How wide is the band gap in KBi₃S₅? It's around 1.26 eV. For K₂La₂Ti₃O₁₀, Eg = 3.6 eV.